Experimental results

composition, source, standard entropy [J/(mol K)]
"BaCl2 (Pnma, C23, 298 K)", experimental, 125
"ZnCl2 (α, 298 K)", experimental, 112
Ag2Se (298 K), experimental, 163
VF4 (298.15 K), experimental, 121
"Au (Fm-3m, fcc, 298.15 K)", experimental, 47
"P (cubic P4, 298 K)", experimental, 41
"Na2MoO4 (cubic, 298 K)", experimental, 159
Al (298 K), experimental, 28